Reported measurements

composition, source, refractive index
"PbTlAs5S9 (Pbca, at 589 nm, hutchinsonite, greatest principal value)", lab-measured, 3.188
"ZnO (P63mc, at 550 nm, zincite, mean index)", lab-measured, 2.01